Reported measurements

InSb (pure, 300 K) by measurement -> hole mobility 0.12 m²/(V s)
Sb2Te3 (p-type, in the basal plane) by measurement -> hole mobility 0.017 m²/(V s)